Pt (for Pt, 1523 to 1998 K) by measurement -> diffusion prefactor D0 0.23 cm²/s
MgO (for O) by measurement -> diffusion prefactor D0 4.3e-05 cm²/s
Li (second of two exponential terms, 6Li tracer, for Li, 220 to 454 K) by measurement -> diffusion prefactor D0 95 cm²/s
Ag (Fm-3m, fcc, for Zn) by measurement -> diffusion prefactor D0 0.54 cm²/s
Si (singly positive defect component, equilibrium, for Ga) by measurement -> diffusion prefactor D0 28 cm²/s
Th (Fm-3m, α, fcc, for N, 1173 to 1673 K) by measurement -> diffusion prefactor D0 0.0021 cm²/s
Si (low dopant concentration, for As) by measurement -> diffusion prefactor D0 60 cm²/s
MgO (doped with 2.65% Fe, for Mg) by measurement -> diffusion prefactor D0 50600 cm²/s
Fe (carburization, for C, 1073 to 1373 K) by measurement -> diffusion prefactor D0 0.017 cm²/s
Fe (austenite, carbon in austenite, for C, 1173 to 1573 K) by measurement -> diffusion prefactor D0 0.25 cm²/s
Be (for Cu, along c, 973 to 1273 K) by measurement -> diffusion prefactor D0 0.38 cm²/s
Ni (for Ge, 939 to 1675 K) by measurement -> diffusion prefactor D0 2.1 cm²/s